Values from experiment

| compound | magnetic order, measured |
|---|---|
| LiCrO2 (powder) | antiferromagnetic |
| In2Mn2O7 (Fd-3m, pyrochlore) | ferromagnetic |